Tin selenide has a 0.9 eV band gap. It takes approximately 1.5 eV to lift an electron across the band gap of Sn₂SbS₂I₃.